Re (600 K) | measured | thermal conductivity 44 W/(m K)
CsI (363 K) | measured | thermal conductivity 1.1 W/(m K)
Cu (303.2 K) | measured | thermal conductivity 394 W/(m K)
ThC2 (298 K) | measured | thermal conductivity 24 W/(m K)
CaO (zero porosity, 1273 K) | measured | thermal conductivity 7.8 W/(m K)
SiO2 (amorphous, fused quartz, 80 K) | measured | thermal conductivity 0.58 W/(m K)
Bi1.5Pb0.5Sr2.5Y0.5Co2O9 (ceramic, oxygen-deficient, O9-delta, 300 K) | measured | thermal conductivity 1 W/(m K)
LiYF4 (laser rod material) | measured | thermal conductivity 6 W/(m K)
Ti | measured | thermal conductivity 22 W/(m K)
Cu0.854Zn0.146 (polycrystal, α (fcc), nominal composition, converted from wt% Zn) | measured | thermal conductivity 159 W/(m K)
NH4H2PO4 (along a, 342 K) | measured | thermal conductivity 1.3 W/(m K)
Mg3Sb2 (polycrystal, 8.7e+17 carriers per cm³, lattice part, spark plasma sintered, 298 K) | measured | thermal conductivity 1.8 W/(m K)
Pb (solid at the melting point, 601 K) | measured | thermal conductivity 30 W/(m K)
PrB6 (293 K) | measured | thermal conductivity 41 W/(m K)
In (298 K) | measured | thermal conductivity 82 W/(m K)
ZrO2 (1500 K) | measured | thermal conductivity 2.4 W/(m K)